Experimental results

Ag (approximate conductivity, 293 K) by measurement -> resistivity 1.59 μΩ cm
Bi (metallic) by measurement -> resistivity 130 μΩ cm
Ni (polycrystal, 99.87% purity, 773 K) by measurement -> resistivity 36 μΩ cm
Pb (293 K) by measurement -> resistivity 20.8 μΩ cm